KSmGeSe4
Gap: 2.2 eV

copper gallium selenide
Gap: 1.68 eV